Reported measurements

Researchers measured In2TiO5 (orthorhombic) and found that its unit cell is a = 7.242 Å.

Researchers measured UIr2 (Fd-3m, MgCu2 type) and found that its unit cell is a = 7.494 Å.

Researchers measured RbBF4 (orthorhombic) and found that its unit cell is a = 7.29 Å, b = 9.1 Å.

Researchers measured AgBiSe2 (high-temperature, 298 K) and found that its unit cell is a = 5.82 Å.

Researchers measured HfPd2 (I4/mmm, MoSi2 type) and found that its unit cell is a = 3.399 Å, c = 8.658 Å.

When CeO2 (Fm-3m, fluorite) is measured, the unit cell is a = 5.41 Å.

Researchers measured AlAsO4 (P3121, α-quartz structure, 373 K) and found that its unit cell is a = 5.028 Å, c = 11.207 Å.

When Ru (P63/mmc, hcp) is measured, the unit cell is a = 2.686 Å, c = 4.27 Å.

When Ti0.88Sn0.12 (P63/mmc, αTi, cph (Mg type)) is measured, the unit cell is a = 2.957 Å, c = 4.754 Å.

Researchers measured RbMnF4(H2O) (C2/c setting, 298 K) and found that its unit cell is a = 13.932 Å, b = 6.471 Å, c = 10.635 Å.

Researchers measured WS2 (P63/mmc, 2H) and found that its unit cell is a = 3.16 Å.

Researchers measured Sr5Ta4O15 (Ba5Ta4O15 type) and found that its unit cell is a = 5.67 Å, c = 11.42 Å.

When FeS (troilite) is measured, the unit cell is a = 5.962 Å, c = 11.75 Å.

When Na4Fe(CN)6(H2O)10 is measured, the unit cell is a = 9.766 Å, b = 11.44 Å, c = 9.029 Å.

When Ni75Al10Fe15 (Pm-3m, polycrystal, L12, annealed at 770 K, not fully ordered) is measured, the unit cell is a = 3.559 Å.

Researchers measured Ni3Sb (cubic) and found that its unit cell is a = 6.05 Å.